Reported measurements

- PrFe10SiC0.5 (I41/amd, BaCd11 type): unit cell (experimental) a = 10.11 Å, c = 6.53 Å
- Na5Fe3F14 (α, monoclinic, 298 K): unit cell (experimental) a = 12.81 Å
- KH2P: unit cell (experimental) a = 7.95 Å, b = 4.45 Å, c = 5.28 Å
- CaGaN (tetragonal): unit cell (experimental) a = 3.57 Å, c = 7.56 Å
- NH4Cl (primitive cubic): unit cell (experimental) a = 3.87 Å
- CdSe (P63mc, wurtzite): unit cell (experimental) a = 4.31 Å, c = 7.02 Å
- MnCO3 (R-3c, calcite type): unit cell (experimental) a = 4.77 Å, c = 15.66 Å
- Fe2CsP5O16: unit cell (experimental) a = 7.53 Å, b = 9.38 Å, c = 10.21 Å